Measured properties

Measurements on Co (β, fcc) yield a unit cell of a = 3.55 Å.
Measurements on Co2N (powder, orthorhombic) yield a unit cell of a = 2.848 Å, b = 4.636 Å, c = 4.339 Å.
By experiment, one obtains for K2MoO2F4 (tetragonal) a unit cell of a = 6.19 Å, c = 8.81 Å.
By experiment, one obtains for ThC2 (orthorhombic, alternative orthorhombic cell) a unit cell of a = 8.233 Å, b = 10.555 Å, c = 4.201 Å.
Measurements on Sr0.88Ca0.12Li0.22Nb0.66Ti0.12O3 (ceramic, perovskite) yield a unit cell of a = 3.985 Å.
Measurements on Au5Sn (ζ′, Au5Sn type, hR6) yield a unit cell of a = 5.092 Å, c = 14.333 Å.
Measurements on Li2NaBP2O8 (triclinic) yield a unit cell of a = 5.434 Å, b = 7.379 Å, c = 7.984 Å.
By experiment, one obtains for FeS2 (marcasite) a unit cell of a = 4.441 Å, b = 5.425 Å, c = 3.387 Å.
By experiment, one obtains for B2CN (hexagonal, synthesized with Fe catalyst) a unit cell of a = 4.42 Å, c = 6.7 Å.
Measurements on Sn11.49Bi12.39Se30 (monoclinic) yield a unit cell of a = 13.852 Å, b = 4.199 Å, c = 26.698 Å.
Measurements on CdTe (F-43m, sphalerite) yield a unit cell of a = 6.5 Å.
Measurements on K2PO3F (α-K2SO4 type) yield a unit cell of a = 7.543 Å, b = 10.16 Å, c = 5.953 Å.
Measurements on SmB9O13(OH)4(H2O) yield a unit cell of a = 9.854 Å, b = 16.588 Å, c = 7.689 Å.
Measurements on SrAl12O19 (P63/mmc) yield a unit cell of a = 5.585 Å, c = 22.07 Å.
By experiment, one obtains for Ho2O3 (cubic) a unit cell of a = 10.6 Å.
Measurements on Yb2Ag7 (powder, Ca2Ag7 type) yield a unit cell of a = 5.463 Å, c = 14.084 Å.
Measurements on In (I4/mmm, In type, tI2, 298 K) yield a unit cell of a = 3.253 Å, c = 4.947 Å.
Measurements on BaPdNd2O5 (P4/mbm) yield a unit cell of a = 6.739 Å, c = 5.9 Å.
Measurements on MgAlB14 (oI62) yield a unit cell of a = 10.313 Å, b = 8.115 Å, c = 5.848 Å.
Measurements on YBa1.9La0.1Ni0.1Cu2.9O7 (powder, orthorhombic, nominal oxygen content, 7±δ) yield a unit cell of a = 3.821 Å, b = 3.886 Å, c = 11.666 Å.
Measurements on KCl (powder) yield a unit cell of a = 6.286 Å.
Measurements on YBa1.7Sr0.3Cu3O7 (ceramic, orthorhombic distorted perovskite, oxygen content 7-y, y not determined; sintered in O2) yield a unit cell of a = 3.823 Å, b = 3.885 Å, c = 11.654 Å.
By experiment, one obtains for NbPt (B19) a unit cell of a = 4.611 Å, b = 2.78 Å, c = 4.983 Å.
Measurements on Rb2NiF6 (cubic) yield a unit cell of a = 8.44 Å.